Laboratory data

composition & method & band gap [eV] \\
\hline
CuBr (cubic, 293 K) & experiment & 2.9 \\
InSb (zero magnetic field, for a sample cooled to about 18 K) & experiment & 0.2 \\
Sb2S3 (Pnma, stibnite) & experiment & 1.7 \\
CuInTe2 (I-42d, chalcopyrite, 298 K) & experiment & 0.9 \\
Al2O3 (approximate value) & experiment & 9.0 \\
BaS & experiment & 3.8 \\
Na2Hg3Si2Se8 (tetragonal) & experiment & 2.2 \\
CdIn2Te4 (indirect) & experiment & 1.1 \\
AlP (F-43m, zincblende) & experiment & 2.5 \\
KBr (interband absorption edge, photoconductivity, 77 K) & experiment & 7.8 \\
HfO2 (approximate, reported values vary) & experiment & 6.0 \\
C (Fd-3m, diamond, CVD) & experiment & 5.5 \\
Cu2PbGeS4 (trigonal) & experiment & 1.6 \\
C (Fd-3m, diamond, indirect, natural diamond, absorption onset, optical absorption) & experiment & 5.5 \\
Cu3AsSe4 (electrical measurements) & experiment & 0.8 \\
Sc2O3 (bixbyite) & experiment & 6.3 \\